Measured properties

- NdNiO3 (P21/c, distorted perovskite, monoclinic P21/n): magnetic order (measured) antiferromagnetic
- Nd0.8Sr0.2MnO3: magnetic order (measured) ferromagnetic
- Gd2PdGe3 (AlB2-derived hexagonal): magnetic order (measured) antiferromagnetic
- MnAl (ε, hcp, near-stoichiometric composition): magnetic order (measured) antiferromagnetic